RuBi3
Band gap: 0 eV

CeORuP
Band gap: 0 eV